Measured properties

According to lab measurements, Mg (P63/mmc, hcp, 298 K) has an elastic constant C33 of 61.7 GPa.
According to lab measurements, CaMoO4 (powellite, 298 K) has an elastic constant C33 of 127 GPa.
According to lab measurements, CaCO3 (R-3c, calcite, 298 K) has an elastic constant C33 of 79.6 GPa.
According to lab measurements, Mg0.8Fe0.2SiO3 (orthorhombic (bronzite)) has an elastic constant C33 of 210.4 GPa.
In the laboratory, P (black) shows an elastic constant C33 of 53.7 GPa.
In the laboratory, C (graphite, 293 K) shows an elastic constant C33 of 36.5 GPa.
According to lab measurements, AgI (β, constant electric field, 298 K) has an elastic constant C33 of 35.4 GPa.
According to lab measurements, Te has an elastic constant C33 of 70.8 GPa.
According to lab measurements, Dy has an elastic constant C33 of 78.6 GPa.
According to lab measurements, KH2PO4 (293 K) has an elastic constant C33 of 55.6 GPa.
In the laboratory, LiNbO3 (constant electric field) shows an elastic constant C33 of 245 GPa.
In the laboratory, SbSI (polycrystal, polar axes aligned polycrystal, 273 K) shows an elastic constant C33 of 10 GPa.